composition, source, heat capacity [J/(mol K)]
Mg (approximate), measured, 24
TiC (298 K), measured, 34
"Al2O3 (α (corundum), 298 K)", measured, 79
KO2 (298 K), measured, 77
PbO (298.15 K), measured, 49
MgZn2 (298 K), measured, 75
Bi, measured, 26
ZrH2 (298 K), measured, 31
BaCl2 (297.11 K), measured, 75
"AlN (ceramic, 300 K)", measured, 30
"As (gray, rhombohedral, 298 K)", measured, 25
"Os (P63/mmc, hcp, 273 K)", measured, 25
Hg2Cl2 (293 K), measured, 100
"Al (mean over range, rolled, 273 to 373 K)", measured, 24
KClO4, measured, 110
"As (mean over 0-100 C, 273 to 373 K)", measured, 26
FeSO4 (298 K), measured, 101
UO2SO4(H2O)3 (298 K), measured, 283
"TiO2 (tetragonal, 311 K)", measured, 57
CdS (300 K), measured, 51
"Cu (mean over 20-100 C, 293 to 373 K)", measured, 24
PbBr2 (323 K), measured, 81
Cu (288 K), measured, 23
Cu (293 K), measured, 25